Values from experiment

As measured, SiO2 (low tridymite (orthorhombic, called γ in source)) is found to have a density of 2.27 g/cm³. KCa4Si8O20(OH)(H2O)8 (P4/mnc, hydroxyapophyllite) was studied experimentally, and its density equals 2.37 g/cm³. As measured, CaO (lime, 298 K) is found to have a density of 3.346 g/cm³. C (diamond, CVD synthetic, 300 K) was studied experimentally, and its density equals 3.51 g/cm³. MnB2 (hexagonal, 298 K) was studied experimentally, and its density equals 5.3 g/cm³. KCl (Fm-3m, sylvite, given as specific gravity) was studied experimentally, and its density equals 1.993 g/cm³. As measured, Cu5FeS4 (bornite) is found to have a density of 5.08 g/cm³. Co13Ga2Ge6 (P63/mmc, η) was studied experimentally, and its density equals 8.2 g/cm³. Zr(KPO4)2(H2O)3 (α) was studied experimentally, and its density equals 2.61 g/cm³. As measured, Ba2Mg2Fe12O22 (R-3m, Y-type hexaferrite) is found to have a density of 5.14 g/cm³. As measured, H2O (ice Ih, 93.15 K) is found to have a density of 0.9332 g/cm³. La (Im-3m, γ (bcc), high-temperature phase, stable above 868 C) was studied experimentally, and its density equals 5.98 g/cm³. As measured, Ge2As2Te5 (trigonal) is found to have a density of 6.3 g/cm³. CoSeO4(H2O)5 (triclinic) was studied experimentally, and its density equals 2.512 g/cm³. La2Ti2O7 was studied experimentally, and its density equals 5.6 g/cm³. As measured, KHS (hexagonal, 298 K) is found to have a density of 1.69 g/cm³.